Reported measurements

Experiment gives Cu3Sn (polycrystal) a Young's modulus of 143 GPa.
Experiment gives NbN (cubic, 298 K) a Young's modulus of 360 GPa.
Experiment gives Al2O3 (R-3c, sapphire, along 30 deg to c) a Young's modulus of 379 GPa.
Experiment gives Cu a Young's modulus of 120.7 GPa.
Experiments find that Pd (bulk reference value, conventional grain size) has a Young's modulus of 120 GPa.
Experiment gives Co (polycrystal, sintered and forged, 99.9% Co, 473 K) a Young's modulus of 196.13 GPa.
Experiments find that Cu60Hf25Ti15 (amorphous, metallic glass) has a Young's modulus of 124 GPa.
Experiment gives Fe (bcc) a Young's modulus of 196.5 GPa.